Measured properties

Q: What refractive index has been measured for Mn3O4 (I41/amd, at 671 nm, hausmannite, in the basal plane)?
A: 2.46.

Task: give the experimental result for P2O5 (at 589 nm, greatest principal value).
Answer: refractive index 1.589

Q: What refractive index has been measured for Al (at 1240 nm)?
A: 1.21.

Task: give the experimental result for LiB3O5 (at 632.8 nm, greatest principal value).
Answer: refractive index 1.6163

Q: What refractive index has been measured for Pb5(PO4)3Cl (P63/m, at 589 nm, pyromorphite, in the basal plane)?
A: 2.058.

Task: give the experimental result for NaH2AsO4(H2O) (at 535 nm, orthorhombic, greatest principal value).
Answer: refractive index 1.5647

Q: What refractive index has been measured for KAl2OH(PO4)2(H2O)2 (at 589 nm, middle principal value)?
A: 1.564.

Task: give the experimental result for Ca4Be3AlSi9O25(OH)3 (at 589 nm, bavenite, natural, Be-rich Al-poor end, middle principal value).
Answer: refractive index 1.5845

Q: What refractive index has been measured for CaSO4(H2O)2 (at 589 nm, monoclinic, middle principal value, 298 K)?
A: 1.5227.

Task: give the experimental result for Si (Fd-3m, at 1300 nm, diamond, 300 K).
Answer: refractive index 3.508

Q: What refractive index has been measured for YAlO3 (Ce-doped, 298 K)?
A: 1.94.

Q: What refractive index has been measured for NH4H2PO4 (at 589 nm, biphosphammite, in the basal plane)?
A: 1.525.

Q: What refractive index has been measured for LaSF (at 589 nm, middle principal value)?
A: 2.06.

Task: give the experimental result for K0.95Li0.05Ta0.31Nb0.69O3 (at 633 nm, tetragonal perovskite, poled along [001], in the basal plane, 298 K).
Answer: refractive index 2.279

Task: give the experimental result for CaMg(CO3)2 (at 589 nm, dolomite, along c).
Answer: refractive index 1.502

Task: give the experimental result for LiF (infrared window).
Answer: refractive index 1.37